formula	electron mobility (measured) [cm²/(V s)]
SnO2 (P42/mnm, 1e+17 carriers per cm³, rutile, n-type, approximate value, Hall, 298 K)	200
GaAs	9500
GaAs (Sb-doped 2e19 cm-3, high resistivity, LEC)	4200
ZnO (film, Ga-doped, sputtered, polycrystalline c-axis textured, Hall, 298 K)	7.26
Al0.23Ga0.77As (film, 9.4e+15 carriers per cm³, MBE, Si-doped, grown at 780 C, V/III 2.8, Hall, 298 K)	3030
SiC (P63mc, 4H)	1020
Sn (gray tin (α), Γ8 band electrons, 100 K)	120000
GaN (n-type, electron concentration below 1e17 cm-3, 298 K)	900
CdS (film, 8e+16 carriers per cm³, n-type, In-doped, spray-pyrolysed film)	3
GaAs (5.1e+18 carriers per cm³, n-type, Te-doped, Hall, 77 K)	1923
SnO2 (film, 1.2e+21 carriers per cm³, F-doped, spray deposited, Hall)	10
PbTe (n-type doped, conductivity 1350 S/cm, 298 K)	1400
InP (n-type, Si-implanted layer, 5.0e16 cm-3 Si, annealed, Fe-doped substrate, lowest-Fe ingot, Hall, 300 K)	3070
AlAs (F-43m, zincblende)	294
Bi2Te3 (R-3m, tetradymite type, maximum reported value)	1140
PbTe (film, n-type, low-temperature saturation value, 2.7 um epitaxial layer on BaF2, Hall)	500000
GaSb (representative value, 298 K)	4000
GaSb (F-43m, 1.5e+18 carriers per cm³, zincblende, n-type, Te-doped, horizontal Bridgman)	1680
Fe2O3 (R-3c, 1e+19 carriers per cm³, hematite, n-type, Zr-doped, carrier density approximate)	0.1
AlSb (F-43m, 4.7e+16 carriers per cm³, zincblende, n-type, Te-doped, 77 K)	700
Zn0.15Cd0.85S (P63mc, wurtzite, Hall, 298 K)	235
SiC (P63mc, 4.6e+17 carriers per cm³, 6H, n-type, sublimation grown, Hall, 293 K)	190
ZnSe (highest reported, 300 K)	600
Mg2Si (8e+16 carriers per cm³, n-type, Hall, 298 K)	406